As measured, Cd0.51Mn0.49Te (film, CdTe-like LO1 mode, 80 K) is found to have a zone-centre LO phonon of 160 cm⁻¹.